ZnAs2 is a semiconductor. Its band gap is about 0.92 eV. ZnSnSb2 has a band gap of 0.4 eV.